Values from experiment

TiC (ceramic, approximate, 298 K) | measured | Knoop hardness 2600 kgf/mm²
CaCO3 (R-3c, calcite, approximate value) | measured | Knoop hardness 150 kgf/mm²
SiO2 (amorphous, fused silica, Corning 7957, 200 g load) | measured | Knoop hardness 500 kgf/mm²
CaF2 (cubic, 100 g load) | measured | Knoop hardness 200 kgf/mm²
Si (300 K) | measured | Knoop hardness 1150 kgf/mm²
ZrB2 | measured | Knoop hardness 1550 kgf/mm²
ZnSe (F-43m, zinc blende) | measured | Knoop hardness 120 kgf/mm²
Mo2C (P63/mmc, hexagonal close-packed L'3, 100 g load) | measured | Knoop hardness 1520 kgf/mm²
C (diamond) | measured | Knoop hardness 8000 kgf/mm²
BaF2 (along [110]) | measured | Knoop hardness 76 kgf/mm²
Ge (50 g load) | measured | Knoop hardness 692 kgf/mm²
VN (cubic) | measured | Knoop hardness 1500 kgf/mm²
Al2O3 (corundum, typical value) | measured | Knoop hardness 2020 kgf/mm²
MgF2 | measured | Knoop hardness 575 kgf/mm²
Hg0.25Cd0.75Te (zincblende) | measured | Knoop hardness 80 kgf/mm²
NaCl (200 g load, along <110>) | measured | Knoop hardness 15.2 kgf/mm²